Experimental results

Researchers measured Au (standard atomisation enthalpy at 298 K, 298 K) and found that its cohesive energy is 368 kJ/mol. Researchers measured Si (sublimation enthalpy at 298 K, 298 K) and found that its cohesive energy is 450 kJ/mol. When Au (0 K) is measured, the cohesive energy is 365.9 kJ/mol. Researchers measured Ba (enthalpy of atomisation at 298 K, not 0 K, 298 K) and found that its cohesive energy is 179.1 kJ/mol. Researchers measured KOH (298 K) and found that its cohesive energy is 980.82 kJ/mol. When Pr (enthalpy of atomization at 298 K, 298 K) is measured, the cohesive energy is 355.6 kJ/mol. When Er (heat of sublimation at 298 K, 298 K) is measured, the cohesive energy is 317.1 kJ/mol. When Hf (sublimation enthalpy at 298 K, 298 K) is measured, the cohesive energy is 611.3 kJ/mol.